formula, source, reflectance [%]
"RhAs (Pnma, at 580 nm, cherepanovite, R2, higher of two polarisation values)", experimental, 46.6
"Pt (film, at 650 nm, electrolytically deposited)", experimental, 66.5
"CuBiS2 (Pnma, at 580 nm, emplectite, R2, higher polarised reflectance)", experimental, 38.3
"Na0.3CrS2(H2O) (at 640 nm, schöllhornite, R2, higher value of bireflectant section)", experimental, 19